{"formula": "GaN (without 2DEG enhancement, 300 K)", "source": "measured", "electron mobility [cm²/(V s)]": 990}
{"formula": "Sb2Se3 (lightly doped, 300 K)", "source": "measured", "electron mobility [cm²/(V s)]": 15}
{"formula": "NbCoSb (F-43m, polycrystal, 6e+21 carriers per cm³, half-Heusler, hot pressed at 1000 C, 94% dense, Hall, 298 K)", "source": "measured", "electron mobility [cm²/(V s)]": 3.62}
{"formula": "GaAs (ZnS type)", "source": "measured", "electron mobility [cm²/(V s)]": 8500}
{"formula": "InSb (F-43m, zincblende, 298 K)", "source": "measured", "electron mobility [cm²/(V s)]": 88000}
{"formula": "ZnO (film, 4.4e+20 carriers per cm³, indium-doped, nanostructured film)", "source": "measured", "electron mobility [cm²/(V s)]": 6.49}
{"formula": "InN (film, 1e+20 carriers per cm³, n-type, on sapphire)", "source": "measured", "electron mobility [cm²/(V s)]": 20}
{"formula": "GaAs (Hall, 500 K)", "source": "measured", "electron mobility [cm²/(V s)]": 2500}
{"formula": "Ga0.47In0.53As (film, MOCVD layer, n about 1e15 cm-3 at 300 K, 77 K)", "source": "measured", "electron mobility [cm²/(V s)]": 64000}
{"formula": "SiO2 (amorphous, fused quartz, low-field, drift, 300 K)", "source": "measured", "electron mobility [cm²/(V s)]": 20.2}
{"formula": "C (Fd-3m, film, diamond, n-type, P-doped 4e17 cm-3, CVD film, 298 K)", "source": "measured", "electron mobility [cm²/(V s)]": 240}
{"formula": "C (Fd-3m, film, diamond, n-type, P-doped 7-9e18 cm-3, CVD film, approximate, Hall, 298 K)", "source": "measured", "electron mobility [cm²/(V s)]": 80}
{"formula": "GaAs (film, high purity MOCVD, total impurity content 5E14 per cm3, 77 K)", "source": "measured", "electron mobility [cm²/(V s)]": 125000}
{"formula": "GaAs (low field)", "source": "measured", "electron mobility [cm²/(V s)]": 8500}
{"formula": "InN (film, highest reported, reactive magnetron sputtered film, 298 K)", "source": "measured", "electron mobility [cm²/(V s)]": 3000}
{"formula": "LiZnAs (F-43m)", "source": "measured", "electron mobility [cm²/(V s)]": 4.8}
{"formula": "Si (donor doping 1e17 cm-3, 300 K)", "source": "measured", "electron mobility [cm²/(V s)]": 800}
{"formula": "GaAs (intrinsic, purest form, drift, 300 K)", "source": "measured", "electron mobility [cm²/(V s)]": 8500}
{"formula": "PbTe (cubic)", "source": "measured", "electron mobility [cm²/(V s)]": 2100}
{"formula": "Ge (Fd-3m, diamond, near-intrinsic, drift, 77 K)", "source": "measured", "electron mobility [cm²/(V s)]": 36000}
{"formula": "PbS (approximate value, 298 K)", "source": "measured", "electron mobility [cm²/(V s)]": 800}
{"formula": "Si (Fd-3m, diamond, highest value obtained, drift, 300 K)", "source": "measured", "electron mobility [cm²/(V s)]": 1450}
{"formula": "SiC (P63mc, 2e+18 carriers per cm³, 6H, n-type, sublimation-grown bulk)", "source": "measured", "electron mobility [cm²/(V s)]": 84}
{"formula": "ZnO (Hall, 300 K)", "source": "measured", "electron mobility [cm²/(V s)]": 133}
{"formula": "GaInO3 (film, 4e+20 carriers per cm³, Hall)", "source": "measured", "electron mobility [cm²/(V s)]": 10}
{"formula": "GaAs (film, 2e+19 carriers per cm³, n-type, Te-doped, 2 um MBE layer, 77 K)", "source": "measured", "electron mobility [cm²/(V s)]": 850}
{"formula": "GaAs (film, 2.6e+15 carriers per cm³, MBE, high carbon content, 300 K)", "source": "measured", "electron mobility [cm²/(V s)]": 5800}
{"formula": "ZnO (film, hexagonal, 0.2% B doped, n-type, spray-pyrolysed polycrystalline film, Hall, 298 K)", "source": "measured", "electron mobility [cm²/(V s)]": 27.81}
{"formula": "Si (Hall)", "source": "measured", "electron mobility [cm²/(V s)]": 1750}
{"formula": "AgInSe2 (8e+11 carriers per cm³, n-type, annealed under maximum Se pressure)", "source": "measured", "electron mobility [cm²/(V s)]": 750}
{"formula": "ZnO (film, 1.1e+21 carriers per cm³, Al-doped, dc reactive sputtered at 250 C, Hall)", "source": "measured", "electron mobility [cm²/(V s)]": 30}
{"formula": "In2O3 (film, doped with 1 wt% Hf oxide (target), sputtered at 150 C, polycrystalline, before annealing, Hall)", "source": "measured", "electron mobility [cm²/(V s)]": 50.7}